Reported measurements

Task: give the experimental result for SiC (P63mc, 6H, acceptor, for Al, 298 K).
Answer: defect level above the valence band 240 meV

Task: give the experimental result for InSb (acceptor, for Zn, 1.5 K).
Answer: defect level above the valence band 9.1 meV

Q: What defect level above the valence band has been measured for AlN (acceptor, thermal activation energy, for Mg)?
A: 630 meV.

Q: What defect level above the valence band has been measured for Si (for Cr)?
A: 890 meV.

Q: What defect level above the valence band has been measured for GaAs (acceptor, B on As site, 0/- transition, for B)?
A: 78 meV.

Q: What defect level above the valence band has been measured for SiC (F-43m, zincblende, acceptor, Si site, for Al)?
A: 257 meV.

Q: What defect level above the valence band has been measured for GaAs (acceptor, for C)?
A: 26 meV.

Task: give the experimental result for GaP (acceptor on P site, low concentration, for C).
Answer: defect level above the valence band 54 meV